Measured properties

Measurements on (ZrO2)0.97(Y2O3)0.03 (P42/nmc, ceramic, tetragonal, spark plasma sintered, 4-5% porosity, 200 g load) yield a Vickers hardness of 12 GPa.
Measurements on WC (hexagonal, approximate, microhardness, 298 K) yield a Vickers hardness of 18 GPa.
By experiment, one obtains for Ga2Se3 (α) a Vickers hardness of 3.6 GPa.
By experiment, one obtains for Ti2AlN (polycrystal, 211 MAX phase, 10 N load, about 100 um grains) a Vickers hardness of 3.5 GPa.
By experiment, one obtains for (SiC)0.53(AlN)0.47 (ceramic, 2H, hot-pressed solid solution) a Vickers hardness of 19 GPa.